Experimental results

According to lab measurements, SrS2O6(H2O)4 (hexagonal) has a density of 2.373 g/cm³.

In the laboratory, Na4Cs2U2(SiS4)2(Si2S8) (monoclinic, calculated from X-ray cell) shows a density of 3.49 g/cm³.

In the laboratory, Am shows a density of 13.787 g/cm³.

In the laboratory, Na2B5O8(OH)(H2O)2 (Pna21, nasinite, X-ray density) shows a density of 2.13 g/cm³.